Laboratory data

Q: What cohesive energy has been measured for Be (heat of sublimation, approximate)?
A: 75 kcal/mol.

Task: give the experimental result for Sb (atomization enthalpy at 298 K, 298 K).
Answer: cohesive energy 63.2 kcal/mol

Task: give the experimental result for Ta (heat of sublimation to atoms at 25 C, 298 K).
Answer: cohesive energy 186.8 kcal/mol

Task: give the experimental result for Ir (enthalpy of atomisation at 298 K, 298 K).
Answer: cohesive energy 160.3 kcal/mol

Q: What cohesive energy has been measured for Zn (enthalpy of atomisation at 298 K, 298 K)?
A: 31.25 kcal/mol.

Task: give the experimental result for Tl (enthalpy of atomization at 298 K, 298 K).
Answer: cohesive energy 43.55 kcal/mol

Q: What cohesive energy has been measured for La (enthalpy of formation of gaseous atoms at 298 K, 298 K)?
A: 103 kcal/mol.

Task: give the experimental result for ZnTe.
Answer: cohesive energy 109 kcal/mol

Q: What cohesive energy has been measured for Pu (enthalpy of atomisation at 298 K, 298.15 K)?
A: 82.5 kcal/mol.

Task: give the experimental result for InAs.
Answer: cohesive energy 144.3 kcal/mol

Q: What cohesive energy has been measured for NaF?
A: 182 kcal/mol.

Task: give the experimental result for W (Im-3m, bcc, heat of sublimation).
Answer: cohesive energy 200 kcal/mol

Q: What cohesive energy has been measured for Er (enthalpy of sublimation at 298 K, 298 K)?
A: 75.8 kcal/mol.

Task: give the experimental result for MnS (four-coordinate structure).
Answer: cohesive energy 185 kcal/mol

Task: give the experimental result for Sc (enthalpy of atomization at 298 K, 298 K).
Answer: cohesive energy 90.3 kcal/mol

Q: What cohesive energy has been measured for Cu (enthalpy of atomisation at 298 K, 298 K)?
A: 80.7 kcal/mol.

Task: give the experimental result for Sb (standard enthalpy of formation of gaseous atoms).
Answer: cohesive energy 62.7 kcal/mol

Task: give the experimental result for Pt (heat of sublimation of the metal).
Answer: cohesive energy 136 kcal/mol

Task: give the experimental result for Mn (300 K).
Answer: cohesive energy 67 kcal/mol

Q: What cohesive energy has been measured for Cu (heat of formation of gaseous atoms)?
A: 80 kcal/mol.

Q: What cohesive energy has been measured for Pb (sublimation enthalpy to monatomic gas at 298 K, 298 K)?
A: 46.8 kcal/mol.

Task: give the experimental result for AgBr (six-coordinate structure).
Answer: cohesive energy 119 kcal/mol

Q: What cohesive energy has been measured for Ag (tabulated as atomization energy of the element)?
A: 68.1 kcal/mol.

Q: What cohesive energy has been measured for CaBr2?
A: 259.9 kcal/mol.

Q: What cohesive energy has been measured for In (enthalpy of sublimation)?
A: 58 kcal/mol.

Task: give the experimental result for Sn (enthalpy of vaporization to atoms at 298 K, 298 K).
Answer: cohesive energy 72.2 kcal/mol

Task: give the experimental result for Rb (enthalpy of formation of gaseous atoms at 298 K, 298 K).
Answer: cohesive energy 19.5 kcal/mol

Task: give the experimental result for Cr (heat of formation of gaseous atoms).
Answer: cohesive energy 95 kcal/mol

Q: What cohesive energy has been measured for Tl (P63/mmc, hcp, atomization enthalpy at 298 K, 298 K)?
A: 43 kcal/mol.

Task: give the experimental result for BeI2 (298 K).
Answer: cohesive energy 165.6 kcal/mol

Q: What cohesive energy has been measured for Be (heat of sublimation to monatomic gas)?
A: 75 kcal/mol.

Q: What cohesive energy has been measured for Mg (enthalpy of atomisation at 298 K, 298 K)?
A: 35 kcal/mol.